Experimental results

Q: What size of the valence band offset has been measured for ZnS (with Cu2S)?
A: 1.4 eV.

Q: What size of the valence band offset has been measured for CuInSe2 (amorphous Ge on fractured CuInSe2, staggered gaps, with Ge)?
A: 0.48 eV.

Q: What size of the valence band offset has been measured for AlAs (with Ge, Ge's edge is higher)?
A: 0.86 eV.

Task: give the experimental result for Cd2SnO4 (film, with ZnS, ZnS's edge is higher, 298 K).
Answer: size of the valence band offset 0.74 eV

Task: give the experimental result for ZnO (film, with CuIn0.7Ga0.3Se2, CuIn0.7Ga0.3Se2's edge is higher).
Answer: size of the valence band offset 2.3 eV

Q: What size of the valence band offset has been measured for Si ((100) face, conventional thermal oxide, with SiO2)?
A: 4.7 eV.

Task: give the experimental result for Al0.22Ga0.78As (with GaAs).
Answer: size of the valence band offset 0.113 eV

Q: What size of the valence band offset has been measured for Si3N4 (amorphous, with Si)?
A: 1.8 eV.

Q: What size of the valence band offset has been measured for CuInSe2 (ZnSe on CuInSe2, with ZnSe)?
A: 0.7 eV.

Task: give the experimental result for InAs (film, strained InAs on AlSb, InSb-like interface, with AlSb, AlSb's edge is higher).
Answer: size of the valence band offset 0.17 eV

Q: What size of the valence band offset has been measured for GaN (heterojunction listed as GaN/InN; depends on growth order, with InN)?
A: 0.59 eV.

Q: What size of the valence band offset has been measured for Ga2O3 (AlN by thermal ALD, with AlN, Ga2O3's edge is higher)?
A: 0.72 eV.

Task: give the experimental result for La2Hf2O7 (film, with Si, Si's edge is higher).
Answer: size of the valence band offset 2.4 eV

Task: give the experimental result for GaP (with ZnS, GaP's edge is higher).
Answer: size of the valence band offset 0.83 eV

Task: give the experimental result for ZnSe (amorphous and crystalline Ge on cleaved ZnSe, with Ge, Ge's edge is higher).
Answer: size of the valence band offset 1.4 eV

Task: give the experimental result for TiO2 (film, oxidised Ti film, with GaN, GaN's edge is higher).
Answer: size of the valence band offset 0.09 eV

Q: What size of the valence band offset has been measured for CdTe (approximate; two reports disagree on sign, with ZnTe)?
A: 0.1 eV.

Q: What size of the valence band offset has been measured for Ga2O3 (SiO2 by PECVD, with SiO2, Ga2O3's edge is higher)?
A: 1 eV.

Q: What size of the valence band offset has been measured for ZrO2 (film, ZrO2 by atomic layer deposition, with GaN, GaN's edge is higher)?
A: 1 eV.

Q: What size of the valence band offset has been measured for Si (conventional thermal oxide about 2 nm, unannealed, with SiO2)?
A: 4.7 eV.

Q: What size of the valence band offset has been measured for Si (in HfO2/SiO2/Si stack, with SiO2)?
A: 4.75 eV.

Task: give the experimental result for ZnSe ((110) face, ZnSe grown on GaAs at 300 °C, with GaAs, GaAs's edge is higher).
Answer: size of the valence band offset 0.96 eV

Q: What size of the valence band offset has been measured for Ge ((100) face, MBE-grown Ge on GaAs(100), with GaAs)?
A: 0.47 eV.

Q: What size of the valence band offset has been measured for GaAs ((001) face, ZnSe on GaAs(001), Zn-rich interface, with ZnSe)?
A: 1.01 eV.

Task: give the experimental result for GaSb (with AlSb).
Answer: size of the valence band offset 0.35 eV

Task: give the experimental result for ZnSe (amorphous Si on cleaved ZnSe, with Si, Si's edge is higher).
Answer: size of the valence band offset 1.25 eV

Task: give the experimental result for ZrO2 (film, PLD film, with Ge, Ge's edge is higher).
Answer: size of the valence band offset 3.36 eV

Q: What size of the valence band offset has been measured for CdS (film, chemical-bath CdS on three-stage co-evaporated film, Cu-deficient interface layer, nominal Ga fraction 0.2, with CuIn0.8Ga0.2Se2, CuIn0.8Ga0.2Se2's edge is higher)?
A: 0.7 eV.

Task: give the experimental result for InN (with GaN).
Answer: size of the valence band offset 0.78 eV

Task: give the experimental result for Al2O3 (In2O3 is Sn-doped, with In2O3, Al2O3's edge is higher).
Answer: size of the valence band offset 0.2 eV

Task: give the experimental result for AlN (P63mc, (0001) face, wurtzite, with GaN).
Answer: size of the valence band offset 0.8 eV

Task: give the experimental result for GaN (wurtzite, with AlN).
Answer: size of the valence band offset 0.7 eV